formula, source, unit cell
Na2SO4 (orthorhombic), experimental, "a = 5.86 Å, b = 12.3 Å, c = 9.82 Å"